Values from experiment

compound, source, Curie temperature [K]
Ba3FeU2O9 (ordered perovskite), experimental, 123
CoRh1.5Fe0.5O4, experimental, 160
"La0.7Ca0.3MnO3 (approximate, bulk value)", experimental, 250
"ZrFe2 (Fd-3m, C15)", experimental, 630
MnCr2O4 (spinel), experimental, 53
Ni96.4Co0.5Sn3.0 (polycrystal), experimental, 537
Au2MnAl, experimental, 258
"MnPt3 (Pm-3m, Cu3Au (L1_2) type, stoichiometric)", experimental, 370